Reported measurements

composition	refractive index (measured)
GaAs (at the band-gap energy)	3.7
KCu(CN)2 (P21/c, at 589 nm, monoclinic, middle principal value)	1.7